Experimental results

SiC (ceramic, hot-pressed, 0% open porosity, 293 to 1273 K) | lab-measured | thermal conductivity 90 W/(m K)
Au (80 K) | lab-measured | thermal conductivity 332 W/(m K)
SrMoO4 (tetragonal, along c, 300 K) | lab-measured | thermal conductivity 4.2 W/(m K)
Cu (RRR 3000, smoothed fit to measured data, 1300 K) | lab-measured | thermal conductivity 338 W/(m K)
Al2O3 (film, approximate, thin film) | lab-measured | thermal conductivity 1 W/(m K)
Ni (99.99% purity, 773 K) | lab-measured | thermal conductivity 62.3 W/(m K)
GaN (along a) | lab-measured | thermal conductivity 200 W/(m K)
Al2O3 (ceramic) | lab-measured | thermal conductivity 22 W/(m K)